Laboratory data

formula	linear thermal expansion coefficient (measured) [10⁻⁶/K]
NaCl (Fm-3m, rock-salt, 10.627 K)	0.0728
MnO2 (along c, 300 to 773 K)	6.93
Mg2Al4Si5O18 (cordierite, density 2.51 g/cm3, 298 to 1373 K)	2.7
Ta (297 to 1870 K)	7.65
Th (alpha, fcc, 298 to 1273 K)	12.6
ZrO2 (monoclinic, along b, 1383 K)	1.9
PbTh(VO4)2 (β, zircon type, tetragonal, along c, 573 K)	5.2
CaF2	18.7
Al6Si2O13 (mullite, 298 to 1273 K)	5.1
MgO (ceramic, dense, fine-grained)	11.6
(La0.8Sr0.2)0.95Cu0.2Fe0.8O3 (ceramic, perovskite, oxygen-deficient (3-delta), 298 to 1173 K)	10.65
TiC (ceramic, 298 to 373 K)	6.5
NiO (1673 K)	14.9
Y2O3	9.1
AgGaS2 (along c, 298 to 523 K)	-13.2
Ca2Al2FeSi3O12(OH) (epidote, tensor component alpha22, along b, 298 K)	8.62
Rh (Fm-3m, fcc (A1))	7.63
U (α, along c, 150 K)	16
Au (mean from room temperature to an upper limit within 100-390 C)	14
Al2O3 (ceramic, technical ceramic C799)	7
ZrO2 (tetragonal, 253 to 873 K)	8.64
Sn (white, 273 to 373 K)	21.2
SrZrO3 (mean coefficient, undoped)	9.69
AgInTe2 (I-42d, chalcopyrite)	5.5